Laboratory data

In the laboratory, C (Fd-3m, diamond, rounded, listed as longitudinal stiffness, 298 K) shows an elastic constant C11 of 1000 GPa.

According to lab measurements, NaBi(MoO4)2 (scheelite type) has an elastic constant C11 of 106.74 GPa.